Reported measurements

## AgInSe2
Measured results
band gap: 1.2 eV

## InAs (direct, approximate value)
Measured results
band gap: 0.36 eV

## CuNb3O8 (300 K)
Measured results
band gap: 1.3 eV

## AlN (F-43m, zincblende, indirect)
Measured results
band gap: 5.4 eV

## CdSnP2
Measured results
band gap: 1.2 eV

## Ga0.5In0.5P (film, PL peak energy, CuPt-type ordered layer grown without Sb, photoluminescence, 20 K)
Measured results
band gap: 1.84 eV

## Te (direct, from exponential fit to pressure dependence, laser emission)
Measured results
band gap: 0.33 eV

## Ag2S (P21/c, α, acanthite, direct, 300 K)
Measured results
band gap: 0.9 eV